{"formula": "Se (P3121, at 400 nm, trigonal, R1, minimum of anisotropic section)", "source": "experimental", "reflectance [%]": 28}
{"formula": "Ir (at 550 nm)", "source": "experimental", "reflectance [%]": 70}
{"formula": "Cu2FeSn3S8 (I41/a, at 700 nm, rhodostannite, R1, polished section of natural mineral)", "source": "experimental", "reflectance [%]": 29}
{"formula": "Ag (film, at 2000 nm)", "source": "experimental", "reflectance [%]": 99}
{"formula": "Pt (at 265 nm)", "source": "experimental", "reflectance [%]": 51}
{"formula": "FeTiO3 (R-3, at 370 nm, ilmenite, mean over natural grains, unpolarised, in air)", "source": "experimental", "reflectance [%]": 21}
{"formula": "Bi (R-3m, at 580 nm, R1, lower of two polarisations)", "source": "experimental", "reflectance [%]": 65}
{"formula": "Ag (film, at 900 nm)", "source": "experimental", "reflectance [%]": 99}
{"formula": "Fe2O3 (hematite, white light (3050 K source), relative to pyrite 54.5%, mean over orientations, 298 K)", "source": "experimental", "reflectance [%]": 28}
{"formula": "Au (film, at 1500 nm, coated plane mirror, directional-hemispherical)", "source": "experimental", "reflectance [%]": 99}
{"formula": "Cu2FeSnS4 (at 625 nm, stannite, mean of natural samples, unpolarised light)", "source": "experimental", "reflectance [%]": 27}
{"formula": "NiFe2O4 (trevorite, visible light)", "source": "experimental", "reflectance [%]": 21}